CoCrFeNi | measured | resistivity 142 μΩ cm
Ca12Al14O32 (C12A7 electride, conductivity, electron-doped electride, floating-zone grown, 300 K) | measured | resistivity 1230 μΩ cm
Co2Si (film, 293 K) | measured | resistivity 110 μΩ cm
YBa2Cu3O7 (along c, 275 K) | measured | resistivity 4800 μΩ cm
Nb0.5W0.5 (arc-cast) | measured | resistivity 35 μΩ cm
Pb (given as conductivity, 298 K) | measured | resistivity 20 μΩ cm
Na (293 K) | measured | resistivity 4.5 μΩ cm
Mg (273 K) | measured | resistivity 4 μΩ cm